Laboratory data

- Ca (isothermal): bulk modulus (experimental) 18.7 GPa
- SnS2: bulk modulus (experimental) 27.9 GPa
- Al2O3 (R-3c, α-Al2O3, adiabatic, Hill average of single-crystal constants, 300 K): bulk modulus (experimental) 248 GPa
- BN (F-43m, zincblende): bulk modulus (experimental) 358 GPa
- MgO (periclase, adiabatic, from single-crystal constants, 298 K): bulk modulus (experimental) 160 GPa
- PbTiO3 (tetragonal perovskite): bulk modulus (experimental) 85.7 GPa
- RbCdF3 (Pm-3m, cubic perovskite, adiabatic, from single-crystal elastic constants, 298 K): bulk modulus (experimental) 61.4 GPa
- C (Fd-3m, diamond, isothermal, from measured elastic constants, 298 K): bulk modulus (experimental) 442 GPa
- Fe2SiO4 (Fd-3m, ringwoodite, isothermal, pressure derivative fixed at 4.8): bulk modulus (experimental) 207 GPa
- Fe2SiO4 (Fd-3m, powder, γ, spinel, isothermal, assumed K' = 4.0): bulk modulus (experimental) 197 GPa
- RbBr (Fm-3m, rock salt, from stiffness constants): bulk modulus (experimental) 13.82 GPa
- MgAl5.2O8.8 (Fd-3m, spinel, 298 K): bulk modulus (experimental) 202 GPa
- PbZrO3: bulk modulus (experimental) 102 GPa
- Nb (298 K): bulk modulus (experimental) 171.1 GPa
- BaTiO3: bulk modulus (experimental) 174 GPa
- RbBr (Fm-3m, rock salt, adiabatic, from single-crystal elastic constants, 300 K): bulk modulus (experimental) 13.8 GPa